Reported measurements

Q: What Debye temperature has been measured for Mg1.84Fe0.16SiO4 (elastic, 298 K)?
A: 739 K.

Task: give the experimental result for Ir (Fm-3m, fcc, calorimetric).
Answer: Debye temperature 290 K

Q: What Debye temperature has been measured for Eu0.1Co4Sb12 (skutterudite, nominal composition, measured void occupancy 7.9%, diffraction)?
A: 266 K.

Task: give the experimental result for Au (fitted to entropy at T, calorimetric, 120 K).
Answer: Debye temperature 173 K

Task: give the experimental result for VB2.
Answer: Debye temperature 880 K

Task: give the experimental result for Ni (from heat capacity near T = half theta, calorimetric).
Answer: Debye temperature 440 K

Q: What Debye temperature has been measured for Mo (bcc)?
A: 460 K.

Q: What Debye temperature has been measured for Si (cubic, 300 K)?
A: 648 K.

Q: What Debye temperature has been measured for TmSe0.45Te0.55 (from phonon part of low-temperature specific heat, Schottky and magnetic contributions subtracted, calorimetric)?
A: 117 K.

Task: give the experimental result for Mn3Al2Si3O12 (garnet, elastic, 298 K).
Answer: Debye temperature 730.7 K

Task: give the experimental result for MgO.
Answer: Debye temperature 785 K

Task: give the experimental result for Ca3Co4O9.
Answer: Debye temperature 660 K

Task: give the experimental result for Th (low-temperature limit, calorimetric).
Answer: Debye temperature 160 K

Task: give the experimental result for Sm (α, at 0 K, elastic).
Answer: Debye temperature 169 K

Q: What Debye temperature has been measured for Ti0.615V0.385 (Im-3m, β (bcc), from VRH-averaged elastic constants, elastic)?
A: 340 K.

Q: What Debye temperature has been measured for Nb0.8B2 (P6/mmm, polycrystal, AlB2 type, arc-melted, not annealed, calorimetric)?
A: 810 K.

Task: give the experimental result for Ga (α).
Answer: Debye temperature 320 K

Task: give the experimental result for GaSb.
Answer: Debye temperature 265 K

Task: give the experimental result for ThOSe (P4/nmm, PbFCl type, extrapolated to 0 K, calorimetric).
Answer: Debye temperature 368 K

Q: What Debye temperature has been measured for Hg (rhombohedral, from specific heat between θ/2 and θ, calorimetric)?
A: 110 K.

Q: What Debye temperature has been measured for Cr (bcc)?
A: 490 K.

Task: give the experimental result for AgCl (from elastic constants, elastic).
Answer: Debye temperature 146 K

Task: give the experimental result for Ge (diamond, 0 K).
Answer: Debye temperature 378 K

Task: give the experimental result for Y3Fe5O12 (Ia-3d, garnet).
Answer: Debye temperature 562.4 K